Measured properties

Task: give the experimental result for ZrBr3 (P63/mcm, hexagonal).
Answer: unit cell a = 6.75 Å, c = 6.32 Å

Task: give the experimental result for (NH4)2CrO4.
Answer: unit cell a = 12.21 Å